{"formula": "SiO2 (C2/c, coesite, X-ray density)", "source": "lab-measured", "density [g/cm³]": 2.909}
{"formula": "ZrB2 (P6/mmm, AlB2 type)", "source": "lab-measured", "density [g/cm³]": 6.2}
{"formula": "Mn2TiO4", "source": "lab-measured", "density [g/cm³]": 4.5}
{"formula": "NaCa2Al4(CO3)4(OH)8Cl (P4/nmm, tunisite)", "source": "lab-measured", "density [g/cm³]": 2.51}
{"formula": "K2Ca2Mg(SO4)4(H2O)2 (P-1, polyhalite)", "source": "lab-measured", "density [g/cm³]": 2.78}
{"formula": "IrAs2 (iridarsenite)", "source": "lab-measured", "density [g/cm³]": 10.92}
{"formula": "SiCl4 (solid, 176 K)", "source": "lab-measured", "density [g/cm³]": 1.9}
{"formula": "CeO2 (Fm-3m, fluorite)", "source": "lab-measured", "density [g/cm³]": 7.215}